Reported measurements

Cr23C6 (approximate) by measurement -> melting point 1550 °C
Al2O3 (R-3c, ceramic, α (corundum), about 99% pure) by measurement -> melting point 2050 °C
XeO2F2 (orthorhombic) by measurement -> melting point 31 °C
Na4P2O7 (I) by measurement -> melting point 985 °C
XeFSbF6 by measurement -> melting point 178 °C
CoSi2 (Fm-3m, CaF2 type) by measurement -> melting point 1330 °C
POBr3 by measurement -> melting point 56 °C
Y3Sc2Ga3O12 (Ia-3d, garnet, lightly Cr,Nd-doped) by measurement -> melting point 1850 °C
Nb by measurement -> melting point 2470 °C
K0.3Na0.7NO2 (solid solution at melting minimum) by measurement -> melting point 230 °C
GdI3 (R-3, FeCl3 type) by measurement -> melting point 930 °C
CsNbOCl4 (melting disputed, decomposition at 347 C also reported) by measurement -> melting point 455 °C